## NH4IO3 (III, 353 K)
Measured results
unit cell: a = 6.413 Å, b = 9.156 Å, c = 6.411 Å

## Ho1.18Fe4B4 (P-4c2, 298 K)
Measured results
unit cell: a = 6.983 Å

## GaAs0.6P0.4
Measured results
unit cell: a = 5.57 Å

## LaCrO3 (orthorhombic perovskite, 298 K)
Measured results
unit cell: a = 5.479 Å, b = 5.515 Å, c = 7.757 Å

## SrRuO3 (orthorhombic perovskite)
Measured results
unit cell: a = 5.53 Å, b = 5.57 Å, c = 7.85 Å

## CoTe1.8
Measured results
unit cell: a = 3.802 Å, c = 5.409 Å

## FeSi2 (tetragonal)
Measured results
unit cell: a = 2.69 Å, c = 5.13 Å

## Pa2OF8 (Pa2F9 type, body-centred cubic)
Measured results
unit cell: a = 8.406 Å